According to lab measurements, LiF (measured at about half the Debye temperature) has a Debye temperature of 732 K.
According to lab measurements, Ca (elastic) has a Debye temperature of 208 K.
According to lab measurements, AlAs (F-43m, zincblende, 300 K) has a Debye temperature of 446 K.
According to lab measurements, Hf (low-temperature limit, calorimetric, 0 K) has a Debye temperature of 252 K.
In the laboratory, CaWO4 (tetragonal, Hill average of measured adiabatic single-crystal elastic constants, elastic, 295 K) shows a Debye temperature of 348 K.
In the laboratory, PbSe (cubic) shows a Debye temperature of 144 K.
In the laboratory, Cu2O (from Debye-Waller factor, using heavy-atom mass only, diffraction, 88 K) shows a Debye temperature of 152 K.
According to lab measurements, Pb (zero-temperature value, extrapolated from 4 K, elastic) has a Debye temperature of 105 K.